Experimental results

- CuInSe2 (amorphous Ge on fractured CuInSe2, staggered gaps, with Ge): size of the conduction band offset (lab-measured) 0.25 eV
- In0.53Ga0.47As (approximate value, with Al0.48In0.52As, Al0.48In0.52As's edge is higher): size of the conduction band offset (lab-measured) 0.5 eV
- InAs (film, BEEM threshold plus calculated band bending; relaxed 100 A n-type InAs layer on GaAs, with GaAs, GaAs's edge is higher): size of the conduction band offset (lab-measured) 0.72 eV
- Al0.48In0.52As (film, lattice-matched to InP, with Ga0.47In0.53As): size of the conduction band offset (lab-measured) 0.52 eV
- Al2O3 (film, with Si): size of the conduction band offset (lab-measured) 2.2 eV
- HfO2 (with Si, HfO2's edge is higher): size of the conduction band offset (lab-measured) 1.3 eV
- InSb ((110) face, amorphous Ge on InSb(110), with Ge, Ge's edge is higher): size of the conduction band offset (lab-measured) 0.5 eV
- ZrO2 (amorphous, film, with Si, ZrO2's edge is higher): size of the conduction band offset (lab-measured) 1.7 eV
- Al2O3 (film, MBD and ECR plasma oxidation Al2O3, with Al0.3Ga0.7N): size of the conduction band offset (lab-measured) 2.1 eV
- Si (amorphous, film, both layers hydrogenated (a-Si:H/a-Si3N4:H), with Si3N4, Si3N4's edge is higher): size of the conduction band offset (lab-measured) 2.2 eV
- Si3N4 (with Si, Si3N4's edge is higher): size of the conduction band offset (lab-measured) 2 eV
- Al0.48In0.52As (with Ga0.47In0.53As, Al0.48In0.52As's edge is higher): size of the conduction band offset (lab-measured) 0.51 eV